Measurements on SiC (1.7e+17 carriers per cm³, 4H, n-type channel, unannealed contact, with Ti) yield a Schottky barrier for electrons of 0.62 eV. By experiment, one obtains for Ge (n-type Ge, no interlayer, with Co) a Schottky barrier for electrons of 0.62 eV. By experiment, one obtains for InP (n-type, with Pt) a Schottky barrier for electrons of 0.6 eV. Measurements on GaAs ((110) face, n-type, atomically clean surface, with Cu, 300 K) yield a Schottky barrier for electrons of 0.86 eV. Measurements on Si (n-type, cleaved surface, with Ni) yield a Schottky barrier for electrons of 0.68 eV. By experiment, one obtains for GaAs (with Bi, 300 K) a Schottky barrier for electrons of 0.89 eV. By experiment, one obtains for Ge (n-type, no sulfur implant, with NiGe) a Schottky barrier for electrons of 0.61 eV. Measurements on Si ((111) face, type-A epitaxial NiSi2, with NiSi2) yield a Schottky barrier for electrons of 0.65 eV. Measurements on SiC (P63mc, (0001) face, 4H, annealed at 600 C, with Mo) yield a Schottky barrier for electrons of 1.21 eV. By experiment, one obtains for InP ((110) face, n-type, clean UHV-cleaved surface, with Ag) a Schottky barrier for electrons of 0.54 eV. By experiment, one obtains for GaN (film, Ga-face, n-type, 30 um drift layer, with Ni) a Schottky barrier for electrons of 0.78 eV. By experiment, one obtains for SiC (P63mc, 6H, n-type, oxide-like interface layer suspected, with Cr) a Schottky barrier for electrons of 0.681 eV. Measurements on Al2O3 (amorphous, film, ALD oxide, Ni/Al2O3/Ni diodes, with Ni) yield a Schottky barrier for electrons of 2.9 eV. Measurements on GaAs (thick diode, with Cr) yield a Schottky barrier for electrons of 0.77 eV. Measurements on TiO2 (amorphous, film, ideality factor 15.6, ALD film, nanostructured Au contacts, with Au, 303 K) yield a Schottky barrier for electrons of 0.75 eV. Measurements on Si ((001) face, 1.2e+15 carriers per cm³, n-type, centre of Gaussian distribution of local barrier heights, with Au) yield a Schottky barrier for electrons of 0.814 eV.